[experimental] Fe0.582Mn0.306Si0.112 (austenite): Vickers hardness = 190 kgf/mm²
[experimental] Ag (soft (annealed) state): Vickers hardness = 32 kgf/mm²